NdMo6Se8 is a metal ($E_g$ = 0 eV). For MoC, the band gap is zero. CsMoO3(IO3) is a wide-gap material with a band gap of about 3.1 eV. NiMoO4 (C2/m) exhibits a band gap of 2.2 eV.